When La0.6Ba0.4Fe0.15Mn0.85O3 (R-3c, powder, rhombohedral perovskite) is measured, the unit cell is a = 5.533 Å, c = 13.565 Å.
Researchers measured Co4(OH)8CoO(NO3) (green cobalt hydroxybromide type) and found that its unit cell is a = 3.06 Å.
Researchers measured BaCo0.4Zn0.4Ti0.8Fe10.4O19 (P63/mmc, polycrystal, M-type hexaferrite (magnetoplumbite)) and found that its unit cell is c = 23.252 Å.
Researchers measured Nb0.25V0.05Ti0.7 (Im-3m, β (bcc)) and found that its unit cell is a = 3.27 Å.
Researchers measured SnP (Fm-3m, powder, NaCl type, high-pressure phase quenched to ambient) and found that its unit cell is a = 5.536 Å.
Researchers measured Fe2Mo (hexagonal Laves) and found that its unit cell is a = 4.755 Å, c = 7.767 Å.
When Fe3(PO4)2 (sarcopside) is measured, the unit cell is a = 10.437 Å, b = 4.768 Å, c = 6.026 Å.
Researchers measured Ba10(V0.98Mn0.02O4)6F2 (P63/m, apatite) and found that its unit cell is a = 10.39 Å, c = 7.86 Å.